{"formula": "Al2O3 (R-3c, ceramic, α, approximate)", "source": "experimental", "static permittivity": 9.5}
{"formula": "MgGa2O4 (ceramic, maximum value among ceramics)", "source": "experimental", "static permittivity": 9.3}
{"formula": "BaTiO3 (film, at 1 GHz, doped with 1 mol% Ce, epitaxial on LaAlO3)", "source": "experimental", "static permittivity": 634}
{"formula": "I2 (5x10^4-10^7 Hz, along c, 298 K)", "source": "experimental", "static permittivity": 40}
{"formula": "CdTe (300 K)", "source": "experimental", "static permittivity": 10.8}
{"formula": "Ba3ZnTa2O9 (ceramic, complex perovskite, at microwave frequency)", "source": "experimental", "static permittivity": 29}
{"formula": "BeO (ceramic, at 70 MHz, 99.25% BeO, about 95% dense, 293 K)", "source": "experimental", "static permittivity": 6.69}
{"formula": "Bi12GeO20 (clamped (constant strain))", "source": "experimental", "static permittivity": 38}